Reported measurements

[lab-measured] B2O3 (amorphous, glass): Poisson's ratio = 0.297
[lab-measured] Y: Poisson's ratio = 0.265